Values from experiment

Experiments find that CeNi4B (modified Curie-Weiss fit) has a Curie-Weiss temperature of -7.7 K.
Experiment gives YbPd2Si2 (from fit above 120 K) a Curie-Weiss temperature of -70 K.